Experiment gives FeZn10 (P63mc, delta, site A, nominal composition, for Fe, 300 K) a quadrupole splitting of 0.51 mm/s. Experiment gives BaFe2S3 (powder, for Fe, 4.2 K) a quadrupole splitting of 0.61 mm/s. Experiments find that FeZn13 (C2/m, powder, zeta, 7.04 at% Fe, for Fe, 300 K) has a quadrupole splitting of 0.15 mm/s. Experiments find that FeZn10 (P63mc, δ, site A, approximate, for Fe, 298 K) has a quadrupole splitting of 0.51 mm/s. Experiments find that SnF2 (α, Sn(II) doublet, for Sn, 298 K) has a quadrupole splitting of 1.5 mm/s. Experiment gives Gd2FeSbO7 (Fd-3m, powder, pyrochlore, for Fe, 298 K) a quadrupole splitting of 0.79 mm/s. Experiments find that FeSe2 (Pnnm, marcasite, for Fe) has a quadrupole splitting of 0.58 mm/s. Experiments find that Sr0.95Ca0.05Fe0.5Co0.5O2.67 (cubic perovskite, nucleogenic 57Fe on Co sites, doublet B of three-doublet fit, for Fe, 298 K) has a quadrupole splitting of 0.46 mm/s.